| composition | electron mobility [cm²/(V s)], lab-measured |
|---|---|
| Sn (Fd-3m, α, diamond, typical moderately doped material, 300 K) | 2500 |
| ZnO (film, 4.9e+20 carriers per cm³, Al-doped (1.2 wt%), RF sputtered) | 32 |
| Ga2O3 (β, vertical Schottky diode on (010) substrate, current normal to surface, along b) | 65 |
| InP (film, 1.6e+14 carriers per cm³, vapour-phase epitaxy, 300 K) | 5300 |
| GaN (P63mc, wurtzite, bulk material) | 1000 |
| Te (300 K) | 1600 |
| CdIn2S4 (2.7e+13 carriers per cm³, grown with S excess, Hall, 125 K) | 25 |
| Ge (n-type, Sb-doped, net impurity about 1e15 cm-3, Hall, 4.2 K) | 100000 |
| SiC (P63mc, 1e+16 carriers per cm³, 6H, donor density 1e16 cm-3, along c) | 60 |
| SnO2 (P42/mnm, film, cassiterite, F-doped, 5-8e20 carriers per cm3) | 20 |
| InSb (film, 2e+16 carriers per cm³, 8 um MBE film on Si with CaF2 buffer, 298 K) | 65000 |
| CdS (P63mc, wurtzite) | 250 |
| Si (Fd-3m, diamond, second laboratory, drift, 300 K) | 1350 |
| GaAs (4.2e+14 carriers per cm³, Cr-compensated, etched surface, photoexcited carriers, field below 5 kV/cm) | 4000 |
| Ge (Fd-3m, diamond, intrinsic or unintentionally doped, 300 K) | 3900 |
| SnO2 (highest low-temperature value, vapour-grown bulk crystal, Hall, 45 K) | 13500 |
| InAs (F-43m, zincblende, approximate, doping below 1e15 cm-3, 77 K) | 300000 |
| InAs0.8P0.2 (n-type doped, Hall constant -180 cm3/As, 298 K) | 10000 |
| Cs3Sb (Fm-3m, cubic) | 500 |
| Ga2O3 (film, β, Si-doped n-type, approximate, LPCVD film on off-axis c-sapphire, 298 K) | 110 |
| Ga2O3 (C2/m, 5.7e+18 carriers per cm³, β, optical mobility from plasma broadening, taking m*=0.28; n-type, Sn-doped, along c*) | 50 |
| Ga0.39In0.61As0.85P0.15 (film, 3.2e+15 carriers per cm³, n-type, VPE-grown, 300 K) | 7900 |
| GaAs (film, 2e+19 carriers per cm³, Te-doped n+, plasma-assisted epitaxy on GaAs, Hall) | 900 |
| HgTe | 32000 |